- Sn0.89Pb0.11Se (lattice part, p-type, 300 K): thermal conductivity (measured) 0.87 W/(m K)
- Si (solid at the melting point): thermal conductivity (measured) 25 W/(m K)
- In (superconducting state, typical, depends on purity, 1 K): thermal conductivity (measured) 23 W/(m K)
- Ti (298 K): thermal conductivity (measured) 20.5 W/(m K)
- Co (293 K): thermal conductivity (measured) 92 W/(m K)
- CaCO3 (R-3c, calcite, in the basal plane, 250 K): thermal conductivity (measured) 5.1 W/(m K)
- Be2C (Fm-3m, antifluorite, 293 K): thermal conductivity (measured) 23.4 W/(m K)
- Ga2O3 (3e+17 carriers per cm³, β, undoped, n-type, along [010], 298 K): thermal conductivity (measured) 29.21 W/(m K)